In the laboratory, Na3VO4 (cubic, 298 K) shows a standard entropy of 189.5 J/(mol K). In the laboratory, AgCl (298 K) shows a standard entropy of 96.17 J/(mol K). According to lab measurements, Cd(OH)2 (trigonal) has a standard entropy of 88 J/(mol K). In the laboratory, Fe (Im-3m, bcc, 298 K) shows a standard entropy of 27.09 J/(mol K). In the laboratory, TiF3 (298 K) shows a standard entropy of 88 J/(mol K). In the laboratory, Ag2SO4 (298 K) shows a standard entropy of 200 J/(mol K). According to lab measurements, PbS (298.15 K) has a standard entropy of 91.22 J/(mol K). According to lab measurements, Na2Si2O5 (298 K) has a standard entropy of 165 J/(mol K). In the laboratory, K2O (cubic) shows a standard entropy of 94 J/(mol K). In the laboratory, NbOCl3 (298 K) shows a standard entropy of 142 J/(mol K). In the laboratory, ZrO2 (298 K) shows a standard entropy of 50.32 J/(mol K). According to lab measurements, NbC (298 K) has a standard entropy of 37.26 J/(mol K). In the laboratory, SrCl2 (298 K) shows a standard entropy of 117 J/(mol K). In the laboratory, Dy (298 K) shows a standard entropy of 74.8 J/(mol K). In the laboratory, ZnI2 (298 K) shows a standard entropy of 158.9 J/(mol K). According to lab measurements, Cu2GeTe3 (298 K) has a standard entropy of 236 J/(mol K). According to lab measurements, SnTe (cubic, 298 K) has a standard entropy of 98.7 J/(mol K). According to lab measurements, Nb2C (β, S(298.15 K) - S(0 K), zero-point entropy not included, 298.15 K) has a standard entropy of 64.2 J/(mol K). In the laboratory, KMgCl3(H2O)6 (carnallite, 298.15 K) shows a standard entropy of 461.6 J/(mol K). According to lab measurements, Ge (298 K) has a standard entropy of 31 J/(mol K). In the laboratory, MgSO4(H2O)6 (C2/c, monoclinic, 298 K) shows a standard entropy of 352 J/(mol K). In the laboratory, SmF3 (298 K) shows a standard entropy of 119.2 J/(mol K). According to lab measurements, Sn (298 K) has a standard entropy of 51.18 J/(mol K). According to lab measurements, V2O4 (298.15 K) has a standard entropy of 102.5 J/(mol K).